Cs2Sb2Sn3S10's band gap is about 2.34 eV.

The accepted value for the band gap of Mo6S3Br6 is around 1.64 eV.

Zn3In2S6 is known to have a band gap of around 2.81 eV.

For LaOCuS, the band gap is around 3.1 eV.